Measured properties

composition	unit cell (lab-measured)
KMgF3 (perovskite type)	a = 3.973 Å
ZrW2O8 (cubic, 100 K)	a = 9.173 Å
PuOF (tetragonal)	a = 4.05 Å, c = 5.71 Å
YbS (Fm-3m, NaCl type)	a = 5.68 Å
Li1.6PbTi2S5 (orthorhombic)	a = 23.26 Å, b = 5.88 Å, c = 35.9 Å
Bi2Sr2CaCu2O8 (I4/mmm, Bi2212, approximate, pseudo-tetragonal cell)	a = 3.814 Å
CaF2 (fluorite)	a = 5.463 Å
GaN (2H)	a = 3.19 Å, c = 5.18 Å
Ba(Sm0.5Pa0.5)O3 (perovskite, (NH4)3FeF6 structure)	a = 8.792 Å
Co0.5Fe2.5O4 (Fd-3m, spinel)	a = 8.37 Å
Ca9Y(VO4)7 (R3c, powder, whitlockite type)	a = 10.837 Å, c = 37.916 Å
Si (powder, diffraction standard value)	a = 5.43 Å
La0.9Bi0.1AlO3 (R-3c, powder, rhombohedral perovskite, molten-salt powder, about 50 nm particles, 298 K)	a = 5.366 Å, c = 13.121 Å
CdHo6Si2S14 (hexagonal)	a = 9.798 Å, c = 5.608 Å
PtSe2 (P-3m1, monolayer, 1T)	a = 3.7 Å
Cs0.6NbS2 (P63/mmc)	a = 3.354 Å, c = 18.324 Å
Na0.33Al1.67Mg0.33Si4O10(OH)2(H2O)4 (montmorillonite)	a = 5.17 Å, b = 8.94 Å
Co3W (hP8)	a = 5.13 Å
Ta2C (hcp)	a = 3.097 Å
Ca3Al2O6 (Pa-3, cubic)	a = 15.263 Å
Mg3Si2O5(OH)4 (chrysotile)	a = 5.3 Å, b = 9.1 Å, c = 7.32 Å
LaCo0.75Mo0.25O3 (orthorhombic)	a = 5.554 Å, b = 5.59 Å, c = 7.958 Å
CaO (powder, cubic, 298 K)	a = 4.81 Å
Nb2N (hexagonal)	c = 4.961 Å